Experimental results

compound, source, unit cell
Mg2(OH)2CO3(H2O)3 (artinite), measured, "a = 16.56 Å, b = 3.15 Å, c = 6.22 Å"